{"formula": "BeO (ceramic, BeO > 99%)", "source": "measured", "static permittivity": 6.5}
{"formula": "RbF", "source": "measured", "static permittivity": 5.99}
{"formula": "GaAs (at 100 MHz)", "source": "measured", "static permittivity": 13}
{"formula": "Al2O3 (listed as alumina, separately from sapphire, 293 K)", "source": "measured", "static permittivity": 8.5}
{"formula": "KIO4 (I41/a, polycrystal, scheelite structure, 298 K)", "source": "measured", "static permittivity": 5.09}
{"formula": "MgTiO3 (film, at 1 MHz)", "source": "measured", "static permittivity": 16.3}
{"formula": "ZrTiO4 (film, microwave frequency, deposited at 700 C)", "source": "measured", "static permittivity": 38}
{"formula": "PbCl2 (at 500 kHz, 293 K)", "source": "measured", "static permittivity": 33.5}
{"formula": "CaCO3 (aragonite, at 75 cm wavelength, along b)", "source": "measured", "static permittivity": 7.7}
{"formula": "Si3N4 (ceramic, β, 773 K)", "source": "measured", "static permittivity": 8.2}
{"formula": "Ca(Y0.5Ta0.5)O3 (ceramic, at microwave frequency)", "source": "measured", "static permittivity": 27}
{"formula": "PbSO4 (anglesite, principal axis 2)", "source": "measured", "static permittivity": 54.6}
{"formula": "Ba5SrTa4TiO18 (ceramic, microwave frequency)", "source": "measured", "static permittivity": 34.9}
{"formula": "TiO2 (P42/mnm, rutile, at 1.27 GHz, sphere, loss tangent 0.22)", "source": "measured", "static permittivity": 94}
{"formula": "ZnS (hexagonal, constant stress, along c)", "source": "measured", "static permittivity": 8}
{"formula": "NaCl", "source": "measured", "static permittivity": 5.89}
{"formula": "BaTiO3 (in the basal plane, 300 K)", "source": "measured", "static permittivity": 4100}
{"formula": "Al6Si2O13 (ceramic, mullite, high-purity sintered body, 3.12 g/cm3)", "source": "measured", "static permittivity": 7.2}
{"formula": "BaZn2Ti4O11 (ceramic, microwave frequency)", "source": "measured", "static permittivity": 30}
{"formula": "BaTiO3 (ceramic, poled industrially pure ceramic, free, perpendicular to poling axis, in the basal plane)", "source": "measured", "static permittivity": 1436}
{"formula": "Bi12SiO20 (I23)", "source": "measured", "static permittivity": 56}
{"formula": "Si (low audio frequency, 298 K)", "source": "measured", "static permittivity": 11.8}
{"formula": "Pb0.64Bi0.36Ti0.64Sc0.36O3 (ceramic, perovskite, eps33 at constant stress)", "source": "measured", "static permittivity": 2010}
{"formula": "BaTiO3 (ceramic, poled, free (constant stress), perpendicular to poling axis)", "source": "measured", "static permittivity": 1620}
{"formula": "PbMg0.3Nb0.6Ti0.1O3 (ceramic, perovskite, at 1 kHz, sintered at 1100 C, 97-99% dense, 298 K)", "source": "measured", "static permittivity": 22237}
{"formula": "BaTi4O9 (ceramic, microwave, citrate route)", "source": "measured", "static permittivity": 36}
{"formula": "SiO2 (amorphous, film, anodic oxide film)", "source": "measured", "static permittivity": 3.5}
{"formula": "Ti0.975Zr0.025O2 (P42/mnm, ceramic, rutile, microwave frequency, 91% dense)", "source": "measured", "static permittivity": 99}
{"formula": "Si3N4 (ceramic, at 9.4 GHz)", "source": "measured", "static permittivity": 7.5}
{"formula": "MgAl2O4 (Fd-3m, spinel, at 1 MHz)", "source": "measured", "static permittivity": 8.6}
{"formula": "Pb0.975Sr0.02K0.005Zr0.52205Ti0.46295Nb0.015O3 (ceramic, poled, eps33 at constant stress)", "source": "measured", "static permittivity": 1950}
{"formula": "ZnWO4 (P2/c, ceramic, wolframite, microwave frequency)", "source": "measured", "static permittivity": 17.6}